Measured properties

In the laboratory, GaAs (n-type) shows a thermal conductivity of 0.5 W/(cm K). According to lab measurements, Rh (fcc, 283 to 373 K) has a thermal conductivity of 1.507 W/(cm K). In the laboratory, InSb (doped, conductivity 2000 S/cm, 298 K) shows a thermal conductivity of 0.17 W/(cm K). In the laboratory, Al2O3 (ceramic, 373 K) shows a thermal conductivity of 0.31 W/(cm K). According to lab measurements, Zn (purity at least 99.9%, 3 K) has a thermal conductivity of 55.5 W/(cm K). In the laboratory, Al (polycrystal, high purity, zero magnetic field, approximate, 70 K) shows a thermal conductivity of 5 W/(cm K). According to lab measurements, Ni (80 K) has a thermal conductivity of 1.93 W/(cm K). In the laboratory, Bi0.6Sb1.4Te3 (p-type, Te-doped, 300 K) shows a thermal conductivity of 0.015 W/(cm K). In the laboratory, Sn (80 K) shows a thermal conductivity of 0.91 W/(cm K). According to lab measurements, C (Fd-3m, diamond, natural type IIa, averaged literature data, 600 K) has a thermal conductivity of 10.1 W/(cm K). In the laboratory, TaN shows a thermal conductivity of 0.096 W/(cm K). In the laboratory, Cr (highly purified specimen, 600 K) shows a thermal conductivity of 0.807 W/(cm K). In the laboratory, GaAs (lattice part, 300 K) shows a thermal conductivity of 0.55 W/(cm K). According to lab measurements, Zn has a thermal conductivity of 1.12 W/(cm K). According to lab measurements, MgAl2O4 (Fd-3m, spinel, natural ruby spinel R-54, Cr, Fe, V and Zn impurities, 170.46 K) has a thermal conductivity of 0.475 W/(cm K). In the laboratory, U (base-centred orthorhombic, 293 K) shows a thermal conductivity of 0.297 W/(cm K). In the laboratory, Co0.07Fe2.93O4 (annealed, vacancy concentration 8e18 cm-3, 99.55 K) shows a thermal conductivity of 0.039 W/(cm K). According to lab measurements, Ag (99.999+% pure, 900 K) has a thermal conductivity of 3.82 W/(cm K). In the laboratory, Sn (I41/amd, polycrystal, β (white tin), 273.2 K) shows a thermal conductivity of 0.682 W/(cm K). According to lab measurements, W (Im-3m, bcc, 298 K) has a thermal conductivity of 1.7 W/(cm K). In the laboratory, Te (300 K) shows a thermal conductivity of 0.02 W/(cm K). In the laboratory, Al2O3 (R-3c, ceramic, α, 99.9% pure, 3.99 g/cm3, grain size 15-45 um, 293 K) shows a thermal conductivity of 0.39 W/(cm K). According to lab measurements, Bi (in the basal plane, 273.2 K) has a thermal conductivity of 0.0953 W/(cm K). In the laboratory, Cu (293 K) shows a thermal conductivity of 3.911 W/(cm K).